Reported measurements

## Be (film, at 404.6 nm, evaporated film, possibly containing oxide or nitride)
Measured results
reflectance: 42 %

## Si (at 589 nm, 99.75% pure; computed from measured optical constants)
Measured results
reflectance: 37.8 %

## Ni (at 700 nm, thick layer)
Measured results
reflectance: 69 %

## Bi4Se2S (R-3m, at 400 nm, laitakarite, R2, higher of two polarised values)
Measured results
reflectance: 53.6 %